- Mg2SiO4: bulk modulus (measured) 129 GPa
- NH4Cl (solid, from single-crystal elastic constants, cubic, 170 K): bulk modulus (measured) 25.5 GPa
- PbMoO4: bulk modulus (measured) 72 GPa
- Fe (P63/mmc, hcp, Birch-Murnaghan EoS fit, extrapolated to zero pressure, 298 K): bulk modulus (measured) 129 GPa
- Ni80P20 (amorphous, film, electroless film, elastically anisotropic, 303 K): bulk modulus (measured) 65 GPa
- Al (adiabatic, 148 K): bulk modulus (measured) 79.013 GPa
- Al72Pd19.5Mn8.5 (quasicrystal): bulk modulus (measured) 118 GPa
- RbCl (from single-crystal elastic constants, 298 K): bulk modulus (measured) 16.2 GPa
- Zn (298 K): bulk modulus (measured) 58.84 GPa
- MgO (Fm-3m, periclase): bulk modulus (measured) 162.2 GPa
- RbBr: bulk modulus (measured) 13.2 GPa
- Ca5(PO4)3OH (hydroxyapatite, isotropic polycrystal average): bulk modulus (measured) 83.9 GPa
- FeH (γ, third-order Birch-Murnaghan fit to 12-54 GPa decompression data, extrapolated to zero pressure, 300 K): bulk modulus (measured) 99 GPa
- FeS (P-62c, troilite, 298 K): bulk modulus (measured) 82 GPa
- V3O5 (isothermal, linear P-V fit to 5.5 GPa): bulk modulus (measured) 269 GPa
- SnO2 (adiabatic): bulk modulus (measured) 212.3 GPa
- Pb (fcc, 293 K): bulk modulus (measured) 42.49 GPa
- Ni (polycrystal, unmagnetised, soft, approximate, 293 K): bulk modulus (measured) 177.3 GPa
- SiC: bulk modulus (measured) 236 GPa
- B (ceramic): bulk modulus (measured) 209 GPa
- Ta4AlC3 (β): bulk modulus (measured) 261 GPa
- Fe2O3 (R-3c, haematite, K' fixed at 4.0, 298 K): bulk modulus (measured) 228 GPa
- FeTiO3 (ilmenite, isothermal, pressure derivative assumed 4): bulk modulus (measured) 177 GPa
- NbIr (P4/mmm, CuAu type): bulk modulus (measured) 301 GPa
- CoO (polycrystal, cubic, 293 K): bulk modulus (measured) 185 GPa
- Ne (solid, 5 K): bulk modulus (measured) 1.12 GPa
- Fe3Al2Si3O12 (garnet, adiabatic, 298 K): bulk modulus (measured) 176 GPa
- Pd (Fm-3m, fcc): bulk modulus (measured) 190.9 GPa
- Na (cubic, from single-crystal elastic constants, 293 K): bulk modulus (measured) 6.6 GPa
- Cu0.909Zn0.091 (from single-crystal elastic constants, 300 K): bulk modulus (measured) 128.2 GPa
- Ni (293 K): bulk modulus (measured) 175.4 GPa
- CoO (Fm-3m, halite, isothermal, 298 K): bulk modulus (measured) 191 GPa